Experimental results

Experiment gives CsFeF3 (hexagonal perovskite-type) a unit cell of a = 6.16 Å, c = 14.86 Å. Experiments find that Y0.4Sm0.4Bi1.2O3 (Fm-3m, powder, fluorite, as-milled, mechanochemically synthesised) has a unit cell of a = 5.49 Å. Experiments find that Cs2Sn2O3 (orthorhombic) has a unit cell of a = 13.71 Å, b = 6.1 Å, c = 8.92 Å. Experiments find that CoGe2 (CoGe2 type) has a unit cell of a = 5.68 Å, b = 5.68 Å, c = 10.81 Å. Experiment gives LiBH4 (orthorhombic, 300 K) a unit cell of a = 7.18 Å, b = 4.44 Å, c = 6.8 Å. Experiment gives B (P4122, β-tetragonal (II- or III-tetragonal)) a unit cell of a = 10.12 Å, c = 14.14 Å. Experiment gives GaSb (300 K) a unit cell of a = 6.1 Å. Experiments find that YBa2Cu3O6.34 (tetragonal) has a unit cell of a = 3.86 Å, c = 11.79 Å. Experiments find that (Mn0.51Fe0.49)2O3 (Ia-3, cubic bixbyite, 296 K) has a unit cell of a = 9.42 Å. Experiments find that Ga2O3 (R-3c, α, corundum) has a unit cell of a = 4.98 Å, c = 13.42 Å. Experiment gives Th(OH)2SO4 a unit cell of a = 11.73 Å, b = 6.04 Å, c = 7.06 Å. Experiment gives PrCoGa (TiNiSi type) a unit cell of a = 7.41 Å, c = 6.76 Å. Experiments find that Au2Pb (fcc) has a unit cell of a = 7.92 Å. Experiment gives DyI2 (R-3m, CdCl2 type) a unit cell of a = 4.61 Å, c = 20.86 Å. Experiments find that Mn3(PO4)(BO3)(H2O)3 (seamanite) has a unit cell of a = 7.83 Å, b = 15.14 Å, c = 6.71 Å. Experiment gives Cr(H2O)6Cl3 (S2_2) a unit cell of a = 11.92 Å, c = 11.91 Å. Experiments find that TiO (monoclinic low-temperature, unique axis c, gamma 107 deg 32 min) has a unit cell of a = 9.36 Å, b = 5.87 Å, c = 4.13 Å. Experiments find that NaF (298 K) has a unit cell of a = 4.63 Å. Experiment gives Cs2NaDyBr6 (Fm-3m, elpasolite (cubic K2NaAlF6 type)) a unit cell of a = 11.31 Å. Experiment gives CaMnO3 (GdFeO3 type) a unit cell of a = 5.28 Å, b = 7.45 Å, c = 5.28 Å. Experiment gives ZrSe2 (P-3m1, CdI2 type) a unit cell of a = 3.77 Å, c = 6.13 Å. Experiments find that Ce2S3 (orthorhombic) has a unit cell of a = 7.51 Å, b = 4.09 Å. Experiments find that Np (β, Ad, phase stable 278-540 C) has a unit cell of a = 4.9 Å, c = 3.39 Å. Experiments find that Mg2(CO3)(HBO3)(H2O)5 (canavesite) has a unit cell of a = 23.49 Å, b = 6.16 Å, c = 21.91 Å.